In the laboratory, ErRhSi (Pnma, TiNiSi type, higher of two listed temperatures) shows a Néel temperature of 12 K. According to lab measurements, Tm (to c-axis modulated order) has a Néel temperature of 58 K. According to lab measurements, Tb0.95Y0.05 (extrapolated to 1 bar from high-pressure data) has a Néel temperature of 219 K. According to lab measurements, Pr (hexagonal sites) has a Néel temperature of 0.05 K. According to lab measurements, CaMnO3 (G-type order) has a Néel temperature of 120 K. In the laboratory, Nd (α) shows a Néel temperature of 19.5 K. According to lab measurements, CsO2 has a Néel temperature of 9.6 K. In the laboratory, Ce0.8La0.2Sb (approximate, broad specific heat peak, para to FP phase transition) shows a Néel temperature of 3.9 K. In the laboratory, LuMnO3 (P63cm, hexagonal) shows a Néel temperature of 96 K. In the laboratory, FeTe (tetragonal, 5 nm thick CVD nanoplate) shows a Néel temperature of 45 K. According to lab measurements, HoMnO3 (P63cm, hexagonal) has a Néel temperature of 75 K. In the laboratory, EuCrO3 (Pnma, Cr sublattice) shows a Néel temperature of 181 K. In the laboratory, NpCo2Ge2 (I4/mmm, ThCr2Si2 type) shows a Néel temperature of 36 K. According to lab measurements, HoFe3(BO3)4 (P3121) has a Néel temperature of 39 K. In the laboratory, TbCrO3 (Pnma, Cr sublattice) shows a Néel temperature of 158 K. In the laboratory, Ni3V2O8 (orthorhombic, kagome staircase) shows a Néel temperature of 9.8 K. In the laboratory, TbSb shows a Néel temperature of 14.6 K. In the laboratory, TlFeCl4 shows a Néel temperature of 11.2 K. In the laboratory, Fe2O3 (R-3c, corundum) shows a Néel temperature of 958 K. In the laboratory, CaMnBi2 (P4/nmm) shows a Néel temperature of 290 K. In the laboratory, Mn2F5 shows a Néel temperature of 54 K. In the laboratory, Mn2SiO4 (Pnma, orthorhombic) shows a Néel temperature of 50 K. According to lab measurements, NH4MnF4(H2O)2 (weak ferromagnet, susceptibility peak) has a Néel temperature of 1.75 K. In the laboratory, Er0.25Dy0.75 (basal plane helix) shows a Néel temperature of 158 K. In the laboratory, (Fe0.56Co0.44)5GeTe2 shows a Néel temperature of 335 K. According to lab measurements, EuFeO3 (Pnma) has a Néel temperature of 666 K. In the laboratory, UOTe (approximate) shows a Néel temperature of 157 K. In the laboratory, UCo2Si2 (I4/mmm, ThCr2Si2 type, U moments) shows a Néel temperature of 85 K. In the laboratory, Fe0.5Mn0.5 (bulk) shows a Néel temperature of 490 K. In the laboratory, EuFe0.9Co0.1O3 shows a Néel temperature of 605 K. In the laboratory, Nd1.965Ca0.035BaNiO5 shows a Néel temperature of 38 K. According to lab measurements, GdH1.8 (fcc) has a Néel temperature of 16 K.